Values from experiment

compound & method & heat capacity [J/(mol K)] \\
\hline
SiO2 (quartz, mean over range, 273 to 373 K) & experiment & 48 \\
Cr (298.15 K) & experiment & 23.94 \\